Values from experiment

Experiment gives Pt0.566Cu0.434 (Pt-20 wt% Cu, solid solution, 293 K) a resistivity of 82.5 μΩ cm.